Measured properties

According to lab measurements, TbFeO3 (weak ferromagnetism of canted antiferromagnet) has a saturation magnetisation of 0.014 T.
In the laboratory, Mn4N (film, antiperovskite, epitaxial on SrTiO3(001), out-of-plane field, 298 K) shows a saturation magnetisation of 0.13 T.
In the laboratory, Co (hcp, bulk, 0 K) shows a saturation magnetisation of 1.8 T.
According to lab measurements, Y1.6Ca0.9Eu0.15Tm0.35Fe4.1Ge0.9O12 (film, garnet, LPE film on Gd3Ga5O12, nominal rare-earth content from melt) has a saturation magnetisation of 0.03 T.
According to lab measurements, Fe3O4 (film, inverse spinel, typical of evaporated or sputtered films) has a saturation magnetisation of 0.5 T.
According to lab measurements, Co96B4 (P63/mmc, film, hcp) has a saturation magnetisation of 1.5 T.
According to lab measurements, CuFe2O4 (film, cubic spinel, as-sputtered in 5 mTorr Ar, nanocrystalline, along in-plane, 298 K) has a saturation magnetisation of 0.15 T.
In the laboratory, Fe82B10Si8 (amorphous) shows a saturation magnetisation of 1.6 T.
In the laboratory, Fe0.78Al0.22 shows a saturation magnetisation of 1.3 T.
In the laboratory, Y1.92Sm0.1Ca0.98Ge0.98Fe4.02O12 (film, nominal composition, epitaxial garnet film) shows a saturation magnetisation of 0.014 T.
In the laboratory, FeCo (298 K) shows a saturation magnetisation of 2.4 T.
According to lab measurements, Ni (0 K) has a saturation magnetisation of 0.66 T.